Reported measurements

Pb0.96Ge0.03Cr0.01Te (9.5e+18 carriers per cm³, n-type, Cr-doped, Hall, 4.2 K) by measurement -> electron mobility 1.5 m²/(V s)
PbTe by measurement -> electron mobility 0.12 m²/(V s)
C (Fd-3m, diamond, undoped, 300 K) by measurement -> electron mobility 0.19 m²/(V s)
InAs (300 K) by measurement -> electron mobility 3.26 m²/(V s)
GaAs (lightly doped, 298 K) by measurement -> electron mobility 0.92 m²/(V s)
HgTe (F-43m, zincblende, 298 K) by measurement -> electron mobility 1.6 m²/(V s)
Si (diamond cubic, 298 K) by measurement -> electron mobility 0.14 m²/(V s)
InSb (F-43m, 1e+19 carriers per cm³, zincblende, 300 K) by measurement -> electron mobility 1 m²/(V s)
PbTe (film, n-type, highest obtained, epitaxial on BaF2, 77 K) by measurement -> electron mobility 3 m²/(V s)
Si (Fd-3m, diamond cubic, lightly doped) by measurement -> electron mobility 0.135 m²/(V s)
SiC (3C, 300 K) by measurement -> electron mobility 0.08 m²/(V s)
InSb (F-43m, zincblende, 293 K) by measurement -> electron mobility 8.2 m²/(V s)
Si (n-type FZ wafer, calculated doping density corrected for freeze-out, 77 K) by measurement -> electron mobility 1.1 m²/(V s)
Sn (Fd-3m, α, diamond, approximate value, 300 K) by measurement -> electron mobility 0.25 m²/(V s)
Al (Hall) by measurement -> electron mobility 0.0012 m²/(V s)
InSb by measurement -> electron mobility 7.5 m²/(V s)
HgSe (unintentionally doped) by measurement -> electron mobility 2.2 m²/(V s)
SiC (P63mc, 4H, doping about 1e17 cm-3, 300 K) by measurement -> electron mobility 0.05 m²/(V s)
InSb (9e+16 carriers per cm³, n-type, 300 K) by measurement -> electron mobility 5.5 m²/(V s)
GaAs (zinc blende, 298 K) by measurement -> electron mobility 0.85 m²/(V s)
GaAs (film, n-type epitaxial layer, compensation ratio 77%, 77 K) by measurement -> electron mobility 8.9 m²/(V s)
GaSb (highest observed, 300 K) by measurement -> electron mobility 0.54 m²/(V s)
Hg0.788Cd0.212Te (1.6e+15 carriers per cm³, n-type, 4.2 K) by measurement -> electron mobility 8.56 m²/(V s)
Si (lightly doped n-type, 300 K) by measurement -> electron mobility 0.15 m²/(V s)